{"formula": "Ni0.908W0.092 (polycrystal, for Ni, 1369 to 1668 K)", "source": "experimental", "activation energy of diffusion [kJ/mol]": 294}
{"formula": "Ni (polycrystal, for Fe, 1258 to 1578 K)", "source": "experimental", "activation energy of diffusion [kJ/mol]": 298}
{"formula": "Fe (reported data scattered, for H)", "source": "experimental", "activation energy of diffusion [kJ/mol]": 10}
{"formula": "Nb0.054Ti0.946 (polycrystal, for Ti, 1223 to 1784 K)", "source": "experimental", "activation energy of diffusion [kJ/mol]": 149}
{"formula": "Si (Fd-3m, diamond cubic, self-diffusion, for Si, 1200 to 1650 K)", "source": "experimental", "activation energy of diffusion [kJ/mol]": 483}
{"formula": "Fe (Im-3m, α, bcc, for Fe)", "source": "experimental", "activation energy of diffusion [kJ/mol]": 240}
{"formula": "Au0.525Cd0.475 (for Cd, 623 to 873 K)", "source": "experimental", "activation energy of diffusion [kJ/mol]": 130}
{"formula": "Fe0.91O (wüstite, from cation jump frequency, for Fe)", "source": "experimental", "activation energy of diffusion [kJ/mol]": 135}
{"formula": "SiO2 (quartz, for Si, along c)", "source": "experimental", "activation energy of diffusion [kJ/mol]": 443}
{"formula": "UO2 (for Y, 1423 to 1723 K)", "source": "experimental", "activation energy of diffusion [kJ/mol]": 194}
{"formula": "Fe (γ, for Fe)", "source": "experimental", "activation energy of diffusion [kJ/mol]": 280}
{"formula": "V (combined data from several sources, for C, 333 to 2098 K)", "source": "experimental", "activation energy of diffusion [kJ/mol]": 116}